Laboratory data

According to lab measurements, Li3Mg3B2N5 (tetragonal) has a unit cell of a = 8.5 Å, c = 8.9 Å.
According to lab measurements, Sc5Cl8C has a unit cell of a = 17.8 Å, b = 3.53 Å, c = 12.05 Å.
According to lab measurements, GdI3 (hexagonal) has a unit cell of a = 7.54 Å, c = 20.83 Å.
In the laboratory, CaRuO3 (polycrystal, orthorhombic, 298 K) shows a unit cell of a = 5.52 Å, b = 7.66 Å, c = 5.36 Å.
According to lab measurements, Cs2NaHoCl6 (Fm-3m, cubic elpasolite, 300 K) has a unit cell of a = 10.73 Å.
According to lab measurements, Ag7Fe3(As2O7)4 (monoclinic) has a unit cell of a = 9.56 Å, b = 8.44 Å, c = 28.23 Å.
In the laboratory, Sm2O2SO4 (powder, orthorhombic) shows a unit cell of b = 4.09 Å.
In the laboratory, CeNi5 (P6/mmm, D2d) shows a unit cell of a = 4.88 Å, c = 3.99 Å.
In the laboratory, Ba3Zn0.4Co0.6NbTaO9 (ceramic, perovskite, hexagonal cell) shows a unit cell of a = 5.78 Å, c = 7.09 Å.
In the laboratory, Zr5Si4 (P41212, tetragonal) shows a unit cell of a = 7.12 Å, c = 13 Å.
In the laboratory, Fe72.5Ga27.5 (Im-3m, A2 (bcc)) shows a unit cell of a = 2.93 Å.
According to lab measurements, CuN3 (I41/a) has a unit cell of a = 8.67 Å, c = 5.61 Å.
In the laboratory, Fe3Al2B2 shows a unit cell of a = 5.72 Å, b = 2.86 Å, c = 8.72 Å.
According to lab measurements, FeSn2 (I4/mcm, Fe2B type) has a unit cell of a = 6.51 Å, c = 5.29 Å.
According to lab measurements, Co4Hf2P3 (hP36) has a unit cell of a = 12.06 Å, c = 3.62 Å.
According to lab measurements, NiBi (NiAs type) has a unit cell of a = 4.07 Å, c = 5.35 Å.
According to lab measurements, MoOBr3 (P42/mnm, tetragonal) has a unit cell of a = 11.36 Å, c = 3.95 Å.
According to lab measurements, LaCuO3 (R-3c, trigonal) has a unit cell of a = 5.5 Å, c = 13.22 Å.
In the laboratory, Cu4Bi7S12 (cuprobismutite) shows a unit cell of a = 17.52 Å, b = 3.91 Å, c = 15.24 Å.
In the laboratory, Be (P63/mmc, hcp, 1523 K) shows a unit cell of a = 2.34 Å, c = 3.66 Å.
According to lab measurements, Tl2PbFe(NO2)6 (J2_1 or related type, cubic) has a unit cell of a = 10.41 Å.
According to lab measurements, Ni3(OH)4CO3(H2O)4 (zaratite, probably cubic) has a unit cell of a = 6.16 Å.
In the laboratory, Ni75Al20Fe5 (Pm-3m, polycrystal, L12) shows a unit cell of a = 3.56 Å.
In the laboratory, BaRuO3 shows a unit cell of a = 5.75 Å, c = 21.6 Å.
According to lab measurements, PmF3 (P-3c1, LaF3 type) has a unit cell of a = 6.97 Å, c = 7.19 Å.
In the laboratory, Ca5(PO4)3F (P63/m, apatite) shows a unit cell of a = 9.37 Å, c = 6.88 Å.
In the laboratory, Ar (Fm-3m, α, fcc, solid, below -189.35 C) shows a unit cell of a = 5.32 Å.
In the laboratory, Gd3Ni6Ga2 (Ce3Ni6Si2 type) shows a unit cell of a = 8.92 Å.
According to lab measurements, IrP2 (FeAsS type) has a unit cell of a = 5.75 Å, b = 5.79 Å, c = 5.85 Å.
In the laboratory, SiS2 (SiS2 type (oI12)) shows a unit cell of a = 9.57 Å, b = 5.61 Å, c = 5.54 Å.
According to lab measurements, Na2Th(WO4)3 (disordered tetragonal scheelite, high-temperature modification) has a unit cell of a = 5.3 Å, c = 11.52 Å.
In the laboratory, CdSiAs2 (I-42d, chalcopyrite, 298 K) shows a unit cell of a = 5.88 Å.